Laboratory data

As measured, FeSi (298 K) is found to have a formation enthalpy of -77 kJ/mol.
As measured, Pt(NH3)2Cl2 (cis isomer, 298 K) is found to have a formation enthalpy of -467 kJ/mol.
As measured, Sb4O6 (solid II, 298 K) is found to have a formation enthalpy of -1440 kJ/mol.
CsH (Fm-3m, rock-salt, 298 K) was studied experimentally, and its formation enthalpy equals -54 kJ/mol.
CdCl2 (298 K) was studied experimentally, and its formation enthalpy equals -392 kJ/mol.
HgSe was studied experimentally, and its formation enthalpy equals -43 kJ/mol.
MoSi2 (298 K) was studied experimentally, and its formation enthalpy equals -131 kJ/mol.
As measured, HfC0.958 (298.15 K) is found to have a formation enthalpy of -210 kJ/mol.
Hg(CNO)2 (fulminate) was studied experimentally, and its formation enthalpy equals 268 kJ/mol.
As measured, Al4La (β') is found to have a formation enthalpy of -176 kJ/mol.
As measured, Sr(IO3)2(H2O)6 (298 K) is found to have a formation enthalpy of -2790 kJ/mol.
As measured, CrCl2 is found to have a formation enthalpy of -402 kJ/mol.
As measured, LaI3 (298 K) is found to have a formation enthalpy of -657 kJ/mol.
As measured, K2CrO4 (298 K) is found to have a formation enthalpy of -1410 kJ/mol.
TbCl3(H2O)6 (monoclinic) was studied experimentally, and its formation enthalpy equals -2870 kJ/mol.
As measured, PuO2 (fcc, 298 K) is found to have a formation enthalpy of -1050 kJ/mol.
BeSO4(H2O)4 (298 K) was studied experimentally, and its formation enthalpy equals -2420 kJ/mol.
As measured, NiSO4(H2O)6 (green, 298 K) is found to have a formation enthalpy of -2680 kJ/mol.
As measured, CaCl2 (deformed rutile, 298 K) is found to have a formation enthalpy of -796 kJ/mol.
As measured, GeO2 (298 K) is found to have a formation enthalpy of -558 kJ/mol.